Laboratory data

- NbO2: heat of fusion (lab-measured) 92 kJ/mol
- Na2O: heat of fusion (lab-measured) 46.9 kJ/mol
- LuI3: heat of fusion (lab-measured) 46 kJ/mol
- As2Te3 (monoclinic): heat of fusion (lab-measured) 46.8 kJ/mol
- Co: heat of fusion (lab-measured) 15.3 kJ/mol
- Mg2Sn (Fm-3m, fluorite): heat of fusion (lab-measured) 47.7 kJ/mol
- NaClO3: heat of fusion (lab-measured) 21.7 kJ/mol
- MnF2: heat of fusion (lab-measured) 29.3 kJ/mol
- In2Se3: heat of fusion (lab-measured) 64 kJ/mol
- NaCl (Fm-3m, halite): heat of fusion (lab-measured) 28.16 kJ/mol
- BF3: heat of fusion (lab-measured) 4.2 kJ/mol
- Mg3(PO4)2: heat of fusion (lab-measured) 121.3 kJ/mol
- Te: heat of fusion (lab-measured) 18 kJ/mol
- Cd (distorted hcp): heat of fusion (lab-measured) 6.1 kJ/mol
- Cd: heat of fusion (lab-measured) 6.41 kJ/mol
- Pu: heat of fusion (lab-measured) 2.845 kJ/mol
- Au (fcc): heat of fusion (lab-measured) 12.6 kJ/mol
- InP (F-43m, zincblende): heat of fusion (lab-measured) 62.7 kJ/mol
- Cd(NO3)2(H2O)4 (congruent melting): heat of fusion (lab-measured) 32.6 kJ/mol
- CaH2: heat of fusion (lab-measured) 21 kJ/mol
- Pr: heat of fusion (lab-measured) 6.89 kJ/mol
- S: heat of fusion (lab-measured) 1.73 kJ/mol
- HF (solid): heat of fusion (lab-measured) 4.58 kJ/mol
- ZnSeO3 (β): heat of fusion (lab-measured) 31.21 kJ/mol